KCu₄S₂Te is a metal ($E_g$ = 0 eV).

The valence and conduction bands of KCaF₃ are separated by around 10.86 eV.